{"formula": "Am (P63/mmc, powder, double hexagonal close-packed)", "source": "experimental", "unit cell": "a = 3.474 Å, c = 11.25 Å"}
{"formula": "Mg2Al4Si5O18 (P6/mcc, α (indialite, high cordierite), hexagonal)", "source": "experimental", "unit cell": "a = 9.771 Å, c = 9.345 Å"}
{"formula": "Li2FeSiO4 (orthorhombic Pmnb)", "source": "experimental", "unit cell": "a = 6.286 Å, b = 10.659 Å, c = 5.037 Å"}
{"formula": "Mg3BN3 (hexagonal, Mg3BN3(I), low-pressure phase)", "source": "experimental", "unit cell": "c = 16.01 Å"}